[experimental] Fe ((100) face, for N2): heat of adsorption = 32 kJ/mol
[experimental] Ni (polycrystal, low coverage, for O2, 298 K): heat of adsorption = 500 kJ/mol